{"formula": "CrI3 (hexagonal, 298 K)", "source": "experimental", "unit cell": "a = 6.86 Å, c = 19.88 Å"}
{"formula": "La2CuO4 (orthorhombic, oxygen-deficient, flux-grown, quenched from about 400 C)", "source": "experimental", "unit cell": "c = 13.13 Å"}
{"formula": "Na2Nb4O11 (powder, monoclinic, Cc)", "source": "experimental", "unit cell": "a = 10.843 Å, b = 6.166 Å, c = 12.752 Å"}
{"formula": "Mg12YZn (γ 14H, precipitate in Mg alloy)", "source": "experimental", "unit cell": "a = 11.1 Å, c = 36.5 Å"}